Values from experiment

[experimental] Ge (for B): activation energy of diffusion = 4.5 eV
[experimental] Al (for Ge, 674 to 926 K): activation energy of diffusion = 1.3 eV
[experimental] MoSi2 (for Si): activation energy of diffusion = 2.4 eV
[experimental] Al (chemical diffusion, 0.4-2.2 at.% Cu alloys, for Cu): activation energy of diffusion = 1.5 eV
[experimental] CoO (polycrystal, for Co, 1070 to 1620 K): activation energy of diffusion = 1.6 eV
[experimental] NaCl (intrinsic, high-temperature range, for Na): activation energy of diffusion = 1.8 eV
[experimental] Au (fcc, for Au): activation energy of diffusion = 1.8 eV
[experimental] GaAs (for Mg, 1013 to 1297 K): activation energy of diffusion = 1.7 eV
[experimental] Fe (bcc, activation enthalpy of Snoek relaxation, interstitial solute jumps, for C): activation energy of diffusion = 0.83 eV
[experimental] W (polycrystal, for Li, 1365 to 1500 K): activation energy of diffusion = 1.8 eV
[experimental] Al (rounded value, for Al): activation energy of diffusion = 1.5 eV
[experimental] Fe (Fm-3m, γ, for C): activation energy of diffusion = 1.5 eV
[experimental] Mg2SiO4 (olivine, O1 site, for O, 1423 to 1873 K): activation energy of diffusion = 3.3 eV
[experimental] SiO2 (amorphous, for P): activation energy of diffusion = 1.8 eV
[experimental] Cu (for Sn): activation energy of diffusion = 2 eV
[experimental] Zr (α, for C, 873 to 1073 K): activation energy of diffusion = 1.3 eV